{"formula": "In2O3 (3d5/2, typical value, for In)", "source": "experimental", "core-level binding energy [eV]": 444.5}
{"formula": "FeS2 (Pa-3, pyrite, 2p3/2, for S)", "source": "experimental", "core-level binding energy [eV]": 162.6}
{"formula": "Cu2O (film, 2p3/2, as-deposited film, for Cu)", "source": "experimental", "core-level binding energy [eV]": 932.33}
{"formula": "SiO2 (2s, for Si)", "source": "experimental", "core-level binding energy [eV]": 154}
{"formula": "Na (bcc, 2p, bulk component, for Na)", "source": "experimental", "core-level binding energy [eV]": 30.595}
{"formula": "I (4d3/2, for I)", "source": "experimental", "core-level binding energy [eV]": 50}
{"formula": "S (2p, S8 sulfur, for S)", "source": "experimental", "core-level binding energy [eV]": 164}
{"formula": "Sr3(VO4)2 (powder, V 2p1/2, for V)", "source": "experimental", "core-level binding energy [eV]": 524.2}
{"formula": "WO3 (O 1s, for O)", "source": "experimental", "core-level binding energy [eV]": 530.2}
{"formula": "Sn (N2,3 (4p), for Sn)", "source": "experimental", "core-level binding energy [eV]": 89}
{"formula": "KAuCl4 (4f7/2, referenced to Au metal 4f7/2 at 84.0 eV, for Au)", "source": "experimental", "core-level binding energy [eV]": 87.2}
{"formula": "Fe2O3 (2p3/2, for Fe)", "source": "experimental", "core-level binding energy [eV]": 712}
{"formula": "V (2p1/2, for V)", "source": "experimental", "core-level binding energy [eV]": 521.07}
{"formula": "MoO3 (1s, C 1s set at 284.9 eV, for O)", "source": "experimental", "core-level binding energy [eV]": 530.4}
{"formula": "Cu5FeS4 (bornite, Cu 2p, Cu(I), unleached mineral, for Cu)", "source": "experimental", "core-level binding energy [eV]": 932.5}
{"formula": "Ta (4d3/2, for Ta)", "source": "experimental", "core-level binding energy [eV]": 237.9}
{"formula": "NaBF4 (1s, for Na)", "source": "experimental", "core-level binding energy [eV]": 1072.7}
{"formula": "Fe (3s, for Fe)", "source": "experimental", "core-level binding energy [eV]": 92}
{"formula": "Te (3s, from valence band top, for Te)", "source": "experimental", "core-level binding energy [eV]": 1006}
{"formula": "Ag (film, 3d5/2, for Ag, 298 K)", "source": "experimental", "core-level binding energy [eV]": 368.33}
{"formula": "Pr6O11 (3d5/2, relative to vacuum level, for Pr)", "source": "experimental", "core-level binding energy [eV]": 941.6}
{"formula": "NaI (3s, for I)", "source": "experimental", "core-level binding energy [eV]": 1072.7}
{"formula": "TiO1.89N0.11 (film, N 1s, main peak, substitutional N, mixed anatase and rutile film, for N)", "source": "experimental", "core-level binding energy [eV]": 398.9}
{"formula": "Fe0.35Co0.35Ge0.30 (amorphous, film, 3d, Ge0 component, for Ge)", "source": "experimental", "core-level binding energy [eV]": 29.5}